{"formula": "Bi0.71Ba0.29Fe0.71Ti0.29O3 (ceramic, poled, mechanically activated, 2 wt% excess Bi2O3, highest value, approximate)", "source": "lab-measured", "piezoelectric coefficient d33 [pC/N]": 120}
{"formula": "Pb0.55Bi0.45Ti0.55Sc0.225Fe0.225O3 (ceramic, perovskite)", "source": "lab-measured", "piezoelectric coefficient d33 [pC/N]": 298}
{"formula": "Bi4Ti2.96W0.02Cr0.02O12 (ceramic, 298 K)", "source": "lab-measured", "piezoelectric coefficient d33 [pC/N]": 31.1}
{"formula": "BaBi8Ti7O27 (ceramic, Aurivillius intergrowth)", "source": "lab-measured", "piezoelectric coefficient d33 [pC/N]": 6.7}
{"formula": "Ba0.14K0.4Bi0.44TiO3 (ceramic, 298 K)", "source": "lab-measured", "piezoelectric coefficient d33 [pC/N]": 95}
{"formula": "BaTiO3 (ceramic, tetragonal perovskite, polarized ceramic, 298 K)", "source": "lab-measured", "piezoelectric coefficient d33 [pC/N]": 147}
{"formula": "ZnO (hexagonal 6mm)", "source": "lab-measured", "piezoelectric coefficient d33 [pC/N]": 11.67}
{"formula": "Ba0.92Ca0.08TiO3 (ceramic, poled, low signal; 95 wt% BaTiO3, 5 wt% CaTiO3)", "source": "lab-measured", "piezoelectric coefficient d33 [pC/N]": 149}
{"formula": "PbZr0.54Ti0.46O3 (bulk)", "source": "lab-measured", "piezoelectric coefficient d33 [pC/N]": 152}
{"formula": "K0.5Na0.5Ta0.45Nb0.55O3 (poled at 2000 V/mm, 298 K)", "source": "lab-measured", "piezoelectric coefficient d33 [pC/N]": 24}
{"formula": "BaTiO3 (tetragonal perovskite, bulk)", "source": "lab-measured", "piezoelectric coefficient d33 [pC/N]": 95}
{"formula": "SbSI (173 K)", "source": "lab-measured", "piezoelectric coefficient d33 [pC/N]": 330}
{"formula": "ZnO (hexagonal)", "source": "lab-measured", "piezoelectric coefficient d33 [pC/N]": 12.3}
{"formula": "Pb0.55Bi0.45Ti0.55Sc0.225Fe0.225O3 (ceramic)", "source": "lab-measured", "piezoelectric coefficient d33 [pC/N]": 298}
{"formula": "BaTiO3 (tetragonal, engineered domains, neutral walls, domain size 60 um, along [111], 298 K)", "source": "lab-measured", "piezoelectric coefficient d33 [pC/N]": 241}
{"formula": "Pb0.93La0.07(Zr0.6Ti0.4)0.9825O3", "source": "lab-measured", "piezoelectric coefficient d33 [pC/N]": 710}
{"formula": "Na0.5K0.5NbO3 (ceramic, approximate value, composition near morphotropic phase boundary)", "source": "lab-measured", "piezoelectric coefficient d33 [pC/N]": 80}
{"formula": "K0.465Na0.465Li0.05Ag0.02Nb0.95Ta0.05O3 (ceramic, perovskite, poled ceramic, 298 K)", "source": "lab-measured", "piezoelectric coefficient d33 [pC/N]": 223}
{"formula": "PbTi0.48Zr0.52O3 (ceramic, poled ceramic)", "source": "lab-measured", "piezoelectric coefficient d33 [pC/N]": 223}
{"formula": "Ba0.85Ca0.15Ti0.9Hf0.1O3 (ceramic, R-O-T phase boundary)", "source": "lab-measured", "piezoelectric coefficient d33 [pC/N]": 540}
{"formula": "Pb0.99Mo0.01Zr0.57Ti0.42O3 (ceramic, sintered in air, poled at 4 MV/m)", "source": "lab-measured", "piezoelectric coefficient d33 [pC/N]": 150}
{"formula": "BaTiO3 (ceramic, 3D printed by DLP, sintered)", "source": "lab-measured", "piezoelectric coefficient d33 [pC/N]": 163}
{"formula": "Pb(Mn0.3333Nb0.6667)0.07(Ni0.3333Nb0.6667)0.10(Zr0.5Ti0.5)0.83O3 (ceramic, with ZnO and Nb2O5 additions, sintered at 940 C)", "source": "lab-measured", "piezoelectric coefficient d33 [pC/N]": 386}
{"formula": "Bi0.34Pb0.66Sc0.34Ti0.66O3 (tetragonal perovskite, measured at 60 kV/cm, along [001])", "source": "lab-measured", "piezoelectric coefficient d33 [pC/N]": 200}